Values from experiment

TiO2 (amorphous, film, 2p1/2, anodic film on NiTi, for Ti) by measurement -> core-level binding energy 464.75 eV